Measured properties

FeS (NiAs-type) was studied experimentally, and its Néel temperature equals 588 K. ErNi1.9Co0.1B2C was studied experimentally, and its Néel temperature equals 6.2 K. CeSb (Fm-3m, NaCl structure) was studied experimentally, and its Néel temperature equals 16.8 K. As measured, ZnFe2O4 (polycrystal, microcrystalline) is found to have a Néel temperature of 10 K. As measured, Eu (commensurate order) is found to have a Néel temperature of 90.4 K. Nd (upper transition; structure changes again below 7.5 K) was studied experimentally, and its Néel temperature equals 19 K. Fe2.02V0.98Si (lower of two antiferromagnetic transitions (T_N2)) was studied experimentally, and its Néel temperature equals 64 K. CeMg3 (Fm-3m, DO3) was studied experimentally, and its Néel temperature equals 4 K. As measured, Mn3P is found to have a Néel temperature of 115 K. HoMnO3 (hexagonal, Mn moments ordering, approximate) was studied experimentally, and its Néel temperature equals 76 K. As measured, Tb2Fe3Si5 (P4/mnc, Sc2Fe3Si5 type) is found to have a Néel temperature of 10.3 K. As measured, MnTe (hexagonal layered) is found to have a Néel temperature of 307 K.